Measured properties

- K2CO3(H2O)2: density (measured) 2 g/cm³